composition & method & unit cell \\
\hline
Sm1.9Ce0.1CuO4 (I4/mmm, T') & experiment & a = 3.91 Å \\
Na3Li3Al2F12 (Ia-3d, powder, cryolithionite, garnet type) & experiment & a = 12.121 Å \\
LuGaZnO4 (R-3m, (1,1)-type) & experiment & a = 3.4 Å \\
Li (Fm-3m, A1, produced by deformation at low temperature) & experiment & a = 4.41 Å \\
ZrMnCr (P63/mmc, C14) & experiment & a = 5.042 Å, c = 8.281 Å \\
Pb4Zn(OH)6(SO4)2 (zincochenite, triclinic) & experiment & a = 5.883 Å, b = 7.938 Å, c = 7.948 Å \\
FeTiO3 & experiment & a = 5.08 Å, c = 14.04 Å \\
CdI2 (P-3m1) & experiment & a = 4.24 Å, c = 6.855 Å \\
U3Si2 (P4/mbm, β, D5a) & experiment & a = 7.33 Å, c = 3.9 Å \\
YFe6Sn6 (P6/mmm, YCo6Ge6 type) & experiment & a = 5.382 Å, c = 4.441 Å \\
GdCo5 & experiment & a = 4.974 Å, c = 3.971 Å \\
Fe2P4O12 (powder) & experiment & a = 11.942 Å, b = 8.37 Å, c = 9.936 Å \\
Cr2O3 (rhombohedral) & experiment & a = 4.959 Å, c = 13.594 Å \\
C60 (fcc fullerite, polymerized, quenched from 9.5 GPa, 570 K) & experiment & a = 13.6 Å \\
NaAlSi2O6(H2O) (analcime) & experiment & a = 13.7 Å \\
InSe (rhombohedral) & experiment & c = 25.05 Å \\